Measured properties

Zn (at 10600 nm, listed for 9-11 um band) by measurement -> reflectance 98.1 %
PbSO4 (at 22000 nm, anglesite, along a) by measurement -> reflectance 8.84 %
Cu10Bi12S23 (C2/m, at 580 nm, cuprobismutite, R2, higher of bireflectance pair, natural mineral) by measurement -> reflectance 41.8 %
Rh (film, at 900 nm) by measurement -> reflectance 83.6 %
Ni (film, at 700 nm, electrolytically deposited) by measurement -> reflectance 68.8 %
Al (film, at 2000 nm, evaporated) by measurement -> reflectance 98.4 %
GaAs (at 250 nm, mainly polished surfaces, 298 K) by measurement -> reflectance 60 %
Sr (at 250 nm, smooth surface, 298 K) by measurement -> reflectance 33 %
Fe (at 8000 nm) by measurement -> reflectance 94 %
KCl (at 61000 nm, sylvine) by measurement -> reflectance 80 %
Cu4Fe5S8 (at 640 nm, haycockite, R1, polished section) by measurement -> reflectance 39.2 %
FeS2 (at 650 nm, pyrite, natural mineral) by measurement -> reflectance 55.9 %
Al (film, at 400 nm, normal incidence, mirror coating) by measurement -> reflectance 92.4 %
AgSbS2 (miargyrite, white light, in air, polished section) by measurement -> reflectance 36 %
Cu3AsS4 (at 464 nm, luzonite, natural mineral, As partly replaced by Sb, in the basal plane) by measurement -> reflectance 24.8 %
Au (film, at 1500 nm, chemically deposited) by measurement -> reflectance 96.7 %
Cu (film, at 600 nm, freshly evaporated mirror coating) by measurement -> reflectance 93.3 %
Au (film, at 10000 nm, evaporated) by measurement -> reflectance 98.4 %
Al (at 420 nm, polished surface) by measurement -> reflectance 86 %
Au (at 10000 nm, 25 deg incidence, bright metal surface, 298 K) by measurement -> reflectance 98 %
Ga (at 436 nm) by measurement -> reflectance 75.6 %
AuSb2 (Pa-3, at 580 nm, aurostibite) by measurement -> reflectance 62.2 %
V7S8 (P3221, at 640 nm, eliopoulosite, ordinary ray, natural mineral with minor Ni, Fe, Co, Mo, in the basal plane) by measurement -> reflectance 42.1 %
CuFeSe2 (at 546 nm, eskebornite, R'e, apparent extraordinary ray, may be oblique to c, along c) by measurement -> reflectance 24.4 %